Values from experiment

Experiments find that PtSb2 (Pa-3, pyrite, 298 K) has an elastic constant C11 of 260 GPa.